Take the band gap of ZnCd4Te5 to be around 1.64 eV. What is the band gap of Cd4SiS6? It is about 2.75 eV. Cd4SiSe6 ($E_g$ = 1.95 eV) is a semiconductor. CdBr2 is a wide-gap material. Its band gap is approximately 4.5 eV.